Laboratory data

Measurements on Pb yield a heat of fusion of 4.848 kJ/mol.
Measurements on K2SO4 yield a heat of fusion of 35.48 kJ/mol.
Measurements on UO2Cl2 yield a heat of fusion of 44.06 kJ/mol.
By experiment, one obtains for K3PO4 a heat of fusion of 37 kJ/mol.
Measurements on Sb2O3 (orthorhombic) yield a heat of fusion of 54.8 kJ/mol.
Measurements on KOH yield a heat of fusion of 8.6 kJ/mol.
Measurements on Na yield a heat of fusion of 2.61 kJ/mol.
By experiment, one obtains for Cr a heat of fusion of 19.25 kJ/mol.
Measurements on Fe3O4 yield a heat of fusion of 138.16 kJ/mol.
By experiment, one obtains for Ti a heat of fusion of 15.45 kJ/mol.
Measurements on CuCl yield a heat of fusion of 10.3 kJ/mol.
By experiment, one obtains for HgTe a heat of fusion of 36 kJ/mol.